Ag0.5In1.5Te2.5 (298 K) was studied experimentally, and its smallest direct gap equals 0.97 eV.